Fe0.8Mg0.2Al2(PO4)2(OH)2 (P21/c, at 589 nm, scorzalite, middle principal value) was studied experimentally, and its refractive index equals 1.7. As measured, Si3N4 (amorphous, film, at 500 nm, reactive ion plated) is found to have a refractive index of 2.1.